Reported measurements

Researchers measured Li4GeS4 (orthorhombic, calculated from X-ray cell) and found that its density is 2.255 g/cm³.

When Na (printed as specific gravity) is measured, the density is 0.971 g/cm³.

Researchers measured Ca3Fe2Si3O12 (demantoid garnet (andradite)) and found that its density is 3.84 g/cm³.

Researchers measured Mg (close-packed hexagonal, solid at melting point, 923 K) and found that its density is 1.64 g/cm³.

Researchers measured CrF3(H2O)3 (298 K) and found that its density is 2.2 g/cm³.

When Mo3Al is measured, the density is 8.619 g/cm³.

When Cu0.7Zn0.3 (293 K) is measured, the density is 8.6 g/cm³.

When TiTe3O8 (Ia-3, winstanleyite, calculated from cell) is measured, the density is 5.632 g/cm³.

Researchers measured Th2GeSe5 (from X-ray cell) and found that its density is 8.077 g/cm³.

Researchers measured Na (bcc, 293 K) and found that its density is 0.966 g/cm³.

When S (specific gravity of mineral) is measured, the density is 2.1 g/cm³.

Researchers measured H3Na(HCO3)(BO3)(H2O)2 (C2, qilianshanite) and found that its density is 1.706 g/cm³.